Experiments find that Y has a Grüneisen parameter of 1.
Experiment gives Hf a Grüneisen parameter of 0.98.
Experiments find that Al2O3 (800 K) has a Grüneisen parameter of 1.36.
Experiment gives Pt (fcc) a Grüneisen parameter of 2.89.
Experiments find that NaCl (thermal Grüneisen parameter) has a Grüneisen parameter of 1.58.
Experiment gives Na (bcc) a Grüneisen parameter of 1.49.
Experiment gives FeS2 (pyrite) a Grüneisen parameter of 1.47.
Experiments find that CaCO3 (Pnma, aragonite, 298 K) has a Grüneisen parameter of 1.68.
Experiment gives Zr (heat capacity taken from Debye model, 298 K) a Grüneisen parameter of 0.92.
Experiments find that Ag (fcc, from expansion, compressibility and heat capacity, 298 K) has a Grüneisen parameter of 2.4.
Experiment gives N2 (P63/mmc, β, 60 K) a Grüneisen parameter of 1.79.
Experiment gives Ag (fcc) a Grüneisen parameter of 2.65.